{"formula": "Cu3(Fe(CN)6)2 (for Fe, 298 K)", "source": "lab-measured", "quadrupole splitting [mm/s]": 0.48}
{"formula": "NdFe12B6 (18h site, magnetically ordered state, multiphase sample, for Fe, 20 K)", "source": "lab-measured", "quadrupole splitting [mm/s]": 0.42}
{"formula": "Mg0.914Fe0.076Al1.999O4 (Fd-3m, spinel, tetrahedral Fe2+, major doublet; natural, unannealed, for Fe, 150 K)", "source": "lab-measured", "quadrupole splitting [mm/s]": 0.46}
{"formula": "La2CuO4 (57Fe from dilute 57Co dopant, oxygen-deficient La2CuO4-y, paramagnetic, for Fe, 295 K)", "source": "lab-measured", "quadrupole splitting [mm/s]": 1.76}
{"formula": "AlFeF5(H2O)7 (for Fe, 195 K)", "source": "lab-measured", "quadrupole splitting [mm/s]": 3.51}
{"formula": "FeS2 (Pa-3, pyrite, natural ore sample, second of two pyrite doublets, for Fe)", "source": "lab-measured", "quadrupole splitting [mm/s]": 0.613}
{"formula": "Zn1.9Sn0.9Fe0.2O4 (Fd-3m, spinel, for Fe, 295 K)", "source": "lab-measured", "quadrupole splitting [mm/s]": 0.47}
{"formula": "Li7Sn3 (2e site, for Sn, 298 K)", "source": "lab-measured", "quadrupole splitting [mm/s]": 0.46}
{"formula": "Ca0.5La0.5FeO2.744 (powder, perovskite, tetrahedral Fe3+, S=5/2, magnetically split, for Fe)", "source": "lab-measured", "quadrupole splitting [mm/s]": 0.39}
{"formula": "Na5Fe3F14 (γ, for Fe, 293 K)", "source": "lab-measured", "quadrupole splitting [mm/s]": 0.987}
{"formula": "Fe2O3 (hematite, magnetically ordered sextet, for Fe, 297 K)", "source": "lab-measured", "quadrupole splitting [mm/s]": 0.18}
{"formula": "Ru(NH3)5(SO2)Cl2 (for Ru, 4.2 K)", "source": "lab-measured", "quadrupole splitting [mm/s]": 0.3}
{"formula": "FeS2 (pyrite, natural mineral in quartzite, for Fe)", "source": "lab-measured", "quadrupole splitting [mm/s]": 0.57}
{"formula": "OsP2 (190Os 186.7 keV line, as eQVzz/4 with asymmetry factor, for Os)", "source": "lab-measured", "quadrupole splitting [mm/s]": 2.1}
{"formula": "FeO (powder, doublet assigned to stoichiometric FeO, for Fe, 298 K)", "source": "lab-measured", "quadrupole splitting [mm/s]": 0.29}
{"formula": "Fe3(PO4)2(H2O)4 (ludlamite, Fe2+ at M2 site, for Fe)", "source": "lab-measured", "quadrupole splitting [mm/s]": 2.42}
{"formula": "Fe1.7Mg0.3Al4Si2O10(OH)4 (chloritoid, octahedral Fe2+, for Fe, 298 K)", "source": "lab-measured", "quadrupole splitting [mm/s]": 2.41}
{"formula": "AlFeF5(H2O)7 (Fe2+ in Fe(OH2)6 octahedra, for Fe, 76 K)", "source": "lab-measured", "quadrupole splitting [mm/s]": 3.672}
{"formula": "HoFe4B4 (R1+eFe4B4 tetragonal (eta phase), approximate formula, slight rare-earth excess, for Fe, 300 K)", "source": "lab-measured", "quadrupole splitting [mm/s]": 0.544}
{"formula": "Fe9O3(Si6O17)(OH)5 (P21/c, deerite, Fe3+ doublet; natural sample, minor Mg, Al, for Fe, 335 K)", "source": "lab-measured", "quadrupole splitting [mm/s]": 0.36}
{"formula": "Ti0.869Fe0.131 (powder, β, for Fe, 1173 K)", "source": "lab-measured", "quadrupole splitting [mm/s]": 0.18}
{"formula": "YbCr0.97Fe0.03O3 (for Fe)", "source": "lab-measured", "quadrupole splitting [mm/s]": 0.26}
{"formula": "Fe3(P2O7)2 (powder, Fe2+ site, for Fe, 295 K)", "source": "lab-measured", "quadrupole splitting [mm/s]": 2.73}
{"formula": "Mg0.85Fe0.15SiO3 (pyroxene, octahedral Fe2+, 20% of area, for Fe, 77 K)", "source": "lab-measured", "quadrupole splitting [mm/s]": 3.06}